Values from experiment

Experiments find that Cs2Sb8S13 has a unit cell of a = 15.43 Å, b = 11.48 Å, c = 8.29 Å.
Experiments find that Ca0.9Na0.1Al1.9Si2.1O8 (plagioclase, An90 lunar mineral, triclinic) has a unit cell of a = 8.184 Å, b = 12.89 Å, c = 14.214 Å.
Experiments find that Pt has a unit cell of a = 3.93 Å.
Experiments find that Al10V (Fd-3m, cubic) has a unit cell of a = 14.492 Å.